Experiments find that GaP (optical value, 300 K) has a band gap of 2.2 eV.
Experiments find that GaAs (F-43m, zincblende, 300 K) has a band gap of 1.4 eV.
Experiment gives CuGaSe2 (film, chalcopyrite, solar cell absorber layer) a band gap of 1.7 eV.
Experiments find that Na3Sb has a band gap of 1.1 eV.
Experiments find that GaN (hexagonal, 1.6 K) has a band gap of 3.5 eV.
Experiment gives Sb2S3 (stibnite) a band gap of 1.7 eV.
Experiments find that NaI (Tl-doped scintillator) has a band gap of 5.9 eV.
Experiment gives GaSb (low temperature, exciton energy plus binding energy, exciton spectroscopy) a band gap of 0.8 eV.